AlN (F-43m, film, zincblende, extrapolated to zero photon energy from transparent region) was studied experimentally, and its electronic permittivity equals 4.25.

InAs (optical frequency) was studied experimentally, and its electronic permittivity equals 12.3.

As measured, Cr2O3 (square of refractive index) is found to have an electronic permittivity of 6.5.

ZnO (P63mc, wurtzite) was studied experimentally, and its electronic permittivity equals 3.73.

HgS (α-HgS, along c) was studied experimentally, and its electronic permittivity equals 7.9.

As measured, Y3Fe5O12 (garnet) is found to have an electronic permittivity of 4.84.

AgBr (298 K) was studied experimentally, and its electronic permittivity equals 4.7.

As measured, ZnSe is found to have an electronic permittivity of 5.9.